Al67Cu20Fe7Ru6 (icosahedral quasicrystal, 298 K) was studied experimentally, and its elastic constant C44 equals 57.9 GPa.

(ZrO2)0.8448(Y2O3)0.1552 (cubic, 293 K) was studied experimentally, and its elastic constant C44 equals 65.8 GPa.

KF (cubic, 295 K) was studied experimentally, and its elastic constant C44 equals 12.32 GPa.

PbMg0.2367Nb0.4733Ti0.29O3 ([001] poled, constant field) was studied experimentally, and its elastic constant C44 equals 63 GPa.

As measured, LiF (cubic, 298 K) is found to have an elastic constant C44 of 63.2 GPa.

As measured, HgIn2Te4 (I-42m, defect stannite, 77 K) is found to have an elastic constant C44 of 21.4 GPa.

Mo3Si was studied experimentally, and its elastic constant C44 equals 130 GPa.

As measured, C (Fd-3m, diamond) is found to have an elastic constant C44 of 579 GPa.

NaMgF3 (orthorhombic perovskite, 298 K) was studied experimentally, and its elastic constant C44 equals 47 GPa.

HIO3 (orthorhombic, 293 K) was studied experimentally, and its elastic constant C44 equals 18.4 GPa.

CaCO3 (aragonite, 298 K) was studied experimentally, and its elastic constant C44 equals 41.3 GPa.

As measured, FeS2 (Pa-3, pyrite) is found to have an elastic constant C44 of 104 GPa.

As measured, FeGe2 (tetragonal, 293 K) is found to have an elastic constant C44 of 57 GPa.

NH4Br (solid, 300 K) was studied experimentally, and its elastic constant C44 equals 7.22 GPa.

MgAl2O4 (Fd-3m, spinel, natural crystal, adiabatic, cation-disordered by quenching from about 1060 K, 298 K) was studied experimentally, and its elastic constant C44 equals 156.2 GPa.

Cu was studied experimentally, and its elastic constant C44 equals 75.5 GPa.

Mg1.8Fe0.2SiO4 (Fd-3m, ringwoodite, hydrous, about 1 wt% H2O, 298 K) was studied experimentally, and its elastic constant C44 equals 112.2 GPa.

CsCl was studied experimentally, and its elastic constant C44 equals 8.07 GPa.

Ta (adiabatic, 0 K) was studied experimentally, and its elastic constant C44 equals 87.4 GPa.

LiNbO3 (constant electric field) was studied experimentally, and its elastic constant C44 equals 59.63 GPa.

GaSb (F-43m, zincblende) was studied experimentally, and its elastic constant C44 equals 43.4 GPa.

As measured, Re (298 K) is found to have an elastic constant C44 of 162.5 GPa.

W (cubic, 2073 K) was studied experimentally, and its elastic constant C44 equals 135.6 GPa.

Fe was studied experimentally, and its elastic constant C44 equals 111 GPa.

As measured, Mn2SiO4 (olivine, 298 K) is found to have an elastic constant C44 of 45.3 GPa.

As measured, Co (P63/mmc, hcp, 73 K) is found to have an elastic constant C44 of 81.7 GPa.

As measured, Be (hcp, 298 K) is found to have an elastic constant C44 of 163 GPa.

As measured, Al2O3 (700 K) is found to have an elastic constant C44 of 137.42 GPa.

As measured, NaNH4SeO4(H2O)2 (orthorhombic, 293 K) is found to have an elastic constant C44 of 5.36 GPa.

As measured, CsF (Fm-3m, NaCl structure, adiabatic, 298 K) is found to have an elastic constant C44 of 7.03 GPa.

As measured, MgO is found to have an elastic constant C44 of 155 GPa.

As measured, Pu0.967Ga0.033 (Fm-3m, δ (fcc), δ-Pu stabilised with 1 wt% Ga, 300 K) is found to have an elastic constant C44 of 33.59 GPa.